Experimental results

BaO (cubic, 293 K) | experimental | formation enthalpy -558.1 kJ/mol
OsO4 (yellow, 298 K) | experimental | formation enthalpy -390.8 kJ/mol